Measured properties

Researchers measured TlSr2Ca0.75Nd0.25Cu2O7 and found that its superconducting temperature is 82 K.

Researchers measured Hf (crystalline bulk element, uncharged) and found that its superconducting temperature is 0.13 K.

When Ba0.6K0.4Fe2As2 is measured, the superconducting temperature is 36.2 K.

Researchers measured Nb0.75Mo0.25 (Im-3m, bcc) and found that its superconducting temperature is 3.4 K.

Researchers measured Ba2HoCu3O7 and found that its superconducting temperature is 90 K.

When Bi0.26Tl0.74 is measured, the superconducting temperature is 4.15 K.

Researchers measured HgBa2CaCu2O6 (film, Hg-1212, laser-deposited and annealed; oxygen content 6+x) and found that its superconducting temperature is 122 K.

Researchers measured Mo22.5Re22.5Ru22.5Rh22.5Ti10 (P63/mmc, hcp) and found that its superconducting temperature is 4.7 K.

Researchers measured YBa2Cu3O7 (ceramic, midpoint of resistive transition, oxygen content 6.96-7.0) and found that its superconducting temperature is 92 K.

Researchers measured Tl2Ba2Ca3Cu4O12 (I4/mmm, tetragonal Tl-2234) and found that its superconducting temperature is 114 K.

When CoU (distorted CsCl type) is measured, the superconducting temperature is 1.7 K.

Researchers measured Nb3Sn (Pm-3n, A15, before irradiation, long-range order 0.98) and found that its superconducting temperature is 17.5 K.

Researchers measured TiCo (Pm-3m, B2) and found that its superconducting temperature is 0.71 K.

Researchers measured La1.846Sr0.154CuO4 (optimally doped) and found that its superconducting temperature is 37 K.

Researchers measured GdMo6S8 (Chevrel phase) and found that its superconducting temperature is 1.1 K.

Researchers measured Ta2Ge and found that its superconducting temperature is 1.6 K.